Experimental results

- Cu0.706Zn0.294 (polycrystal, annealed): linear thermal expansion coefficient (experimental) 19.9 10⁻⁶/K